compound & method & pressure derivative of the bulk modulus \\
\hline
LiBr (isothermal) & experiment & 3.5 \\
Au (isothermal) & experiment & 6.5 \\
Ni (isothermal) & experiment & 4 \\
MgAl2O4 (Fd-3m, spinel) & experiment & 4.2 \\
FeO (wustite, isothermal) & experiment & 4.9 \\
SiO2 (quartz, adiabatic) & experiment & 6.4 \\
Na (isothermal, 298 K) & experiment & 3.5 \\
CO2 (solid, solid, extrapolated to zero pressure, 298 K) & experiment & 7.8 \\
NaCl (298 K) & experiment & 5.1 \\
CaF2 (isothermal pressure derivative of adiabatic modulus, 298 K) & experiment & 4.91 \\
Nb & experiment & 3.6 \\
Li (isothermal, 298 K) & experiment & 3.55 \\
PbTe (Fm-3m, NaCl-type, 298 K) & experiment & 5.4 \\
CaWO4 & experiment & 5.7 \\
Mg1.8Fe0.2SiO4 (Fd-3m, ringwoodite) & experiment & 4.7 \\
InSe (R3m, powder, γ) & experiment & 4.05 \\